Experimental results

Measurements on Hf (polycrystal, β, for Hf, 2000 to 2850 K) yield an activation energy of diffusion of 159.1 kJ/mol.

Measurements on Al0.97Ag0.03 (chemical interdiffusion coefficient, for Ag, 773 to 868 K) yield an activation energy of diffusion of 136.1 kJ/mol.

By experiment, one obtains for U (γ, for H, 1073 to 1243 K) an activation energy of diffusion of 47.73 kJ/mol.

By experiment, one obtains for Ca2Al2SiO7 (gehlenite, tracer, in CO2, for O, along c, 1273 to 1573 K) an activation energy of diffusion of 186 kJ/mol.

By experiment, one obtains for Au0.49Zn0.51 (β', ordered, for Zn, 701 to 923 K) an activation energy of diffusion of 115.1 kJ/mol.

Measurements on Fe0.912Cr0.088 (polycrystal, for Fe, 1223 to 1473 K) yield an activation energy of diffusion of 257.1 kJ/mol.

Measurements on Ti (polycrystal, β, first (high-Q) term of two-exponential fit, for Sn, 1226 to 1868 K) yield an activation energy of diffusion of 289.7 kJ/mol.

By experiment, one obtains for Sn (β, for Sn, along c, 430 to 500 K) an activation energy of diffusion of 107 kJ/mol.